Experimental results

Experiment gives K3TaF8 a melting point of 776 °C.

Experiments find that Mo has a melting point of 2610 °C.

Experiment gives LaC2 a melting point of 2360 °C.

Experiment gives SnO a melting point of 1050 °C.

Experiment gives WC a melting point of 2780 °C.

Experiment gives K4SiO4 a melting point of 913 °C.

Experiment gives Ti2Co a melting point of 1060 °C.

Experiments find that ZnCl2(H2O)4 has a melting point of -30 °C.

Experiments find that Rb (Im-3m, bcc) has a melting point of 40 °C.

Experiment gives BN (hexagonal (α-BN), under at least 50 bar nitrogen) a melting point of 3100 °C.

Experiment gives BPO4 a melting point of 1600 °C.

Experiment gives K7.2Tb3.6(SO4)9 (congruent) a melting point of 1060 °C.

Experiment gives Mg12Nd a melting point of 552 °C.

Experiment gives Al (99.98% purity) a melting point of 660 °C.

Experiments find that SiO2 (beta-silica) has a melting point of 1720 °C.

Experiment gives Se (P3121, trigonal (metallic form)) a melting point of 217 °C.

Experiments find that BiIn has a melting point of 110 °C.

Experiment gives Na3PO4(H2O)12 a melting point of 65 °C.